| compound | cohesive energy [kJ/mol], measured |
|---|---|
| Gd (heat of atomisation) | 398 |